Values from experiment

composition, source, bulk modulus [GPa]
PbWO4, lab-measured, 67